{"formula": "NaNO3 (nitratine, 298 K)", "source": "measured", "elastic constant C33 [GPa]": 34.9}
{"formula": "GaN (wurtzite)", "source": "measured", "elastic constant C33 [GPa]": 398}
{"formula": "TiO2 (rutile)", "source": "measured", "elastic constant C33 [GPa]": 479}
{"formula": "Tb (hexagonal, 298 K)", "source": "measured", "elastic constant C33 [GPa]": 74.4}
{"formula": "Be (hexagonal, adiabatic, 293 K)", "source": "measured", "elastic constant C33 [GPa]": 357}
{"formula": "KH2PO4 (tetragonal)", "source": "measured", "elastic constant C33 [GPa]": 56.4}
{"formula": "Ga (orthorhombic, adiabatic, 273 K)", "source": "measured", "elastic constant C33 [GPa]": 133}
{"formula": "Mn2SiO4 (600 K)", "source": "measured", "elastic constant C33 [GPa]": 198.2}
{"formula": "LiNbO3 (293 K)", "source": "measured", "elastic constant C33 [GPa]": 251.7}
{"formula": "LiCsSO4 (Pcmn axis setting, 298 K)", "source": "measured", "elastic constant C33 [GPa]": 35.1}
{"formula": "Al2O3 (sapphire, synthetic sapphire, 293 K)", "source": "measured", "elastic constant C33 [GPa]": 498.1}
{"formula": "(NH4)2BeF4 (260 K)", "source": "measured", "elastic constant C33 [GPa]": 32.8}
{"formula": "CsC8 (stage 1, 298 K)", "source": "measured", "elastic constant C33 [GPa]": 58.3}
{"formula": "TiO2 (P42/mnm, rutile, 373 K)", "source": "measured", "elastic constant C33 [GPa]": 477}
{"formula": "Al2SiO5 (sillimanite, 298 K)", "source": "measured", "elastic constant C33 [GPa]": 388}
{"formula": "La3Ga5.5Ta0.5O14 (langasite type)", "source": "measured", "elastic constant C33 [GPa]": 261.8}
{"formula": "Mg2SiO4 (forsterite)", "source": "measured", "elastic constant C33 [GPa]": 235.3}
{"formula": "AlN", "source": "measured", "elastic constant C33 [GPa]": 388.5}
{"formula": "SiC (α)", "source": "measured", "elastic constant C33 [GPa]": 566}
{"formula": "CoSO4(H2O)7 (monoclinic, monoclinic, unique axis along z)", "source": "measured", "elastic constant C33 [GPa]": 37.8}
{"formula": "TiO2 (P42/mnm, rutile, 293 K)", "source": "measured", "elastic constant C33 [GPa]": 484}
{"formula": "CdS (298 K)", "source": "measured", "elastic constant C33 [GPa]": 94.8}
{"formula": "NaNO3 (trigonal, 298 K)", "source": "measured", "elastic constant C33 [GPa]": 37.4}
{"formula": "Mn2SiO4 (olivine, 298 K)", "source": "measured", "elastic constant C33 [GPa]": 206.8}